Experimental results

In the laboratory, Cu2MnSn (Heusler, for Mn) shows an ordered moment of 4.1 μB.
According to lab measurements, HoGa (powder, CrB type, for Ho, along c, 22 K) has an ordered moment of 8.2 μB.
In the laboratory, CoCl2 (rhombohedral, for Co) shows an ordered moment of 3.1 μB.
According to lab measurements, Nd2Fe13SiBH2.8 (P42/mnm, 4g site, for Nd, 2 K) has an ordered moment of 2.8 μB.
In the laboratory, AmFe2 (Fd-3m, cubic Laves phase (MgCu2 type), for Fe) shows an ordered moment of 1.7 μB.
In the laboratory, Pr3Co11B4 (P6/mmm, 1a site, for Pr, 2 K) shows an ordered moment of 1.7 μB.
According to lab measurements, Ce2Fe14BH3.7 (P42/mnm, 8j2 site, for Fe, 30 K) has an ordered moment of 2.5 μB.
According to lab measurements, CoUO4 (Imma, for Co, 4.2 K) has an ordered moment of 4.1 μB.
According to lab measurements, Ni3Fe (ordered alloy, approximate, for Fe) has an ordered moment of 2.8 μB.
According to lab measurements, NpFeGa5 (P4/mmm, HoCoGa5 type, for Np, in the basal plane) has an ordered moment of 0.86 μB.
In the laboratory, Sr2CuO2Cl2 (tetragonal, average per Cu, well below Neel temperature, for Cu) shows an ordered moment of 0.34 μB.
In the laboratory, Cr2Te3 (P-31c, powder, Cr(2) site, for Cr, along c, 4.2 K) shows an ordered moment of 2.5 μB.
According to lab measurements, GeNi2O4 (spinel, for Ni) has an ordered moment of 2.2 μB.
In the laboratory, Mn3.5Co0.5N (Pm-3m, powder, antiperovskite, corner 1a site shared by Mn(II) and Co, site average, collinear ferrimagnetic phase, for Mn, along [111], 300 K) shows an ordered moment of 1.2 μB.
According to lab measurements, CoAl0.5Fe1.5O4 (Fd-3m, spinel, octahedral B site, for Co, 295 K) has an ordered moment of 2.7 μB.
In the laboratory, AuMn (for Mn) shows an ordered moment of 4.6 μB.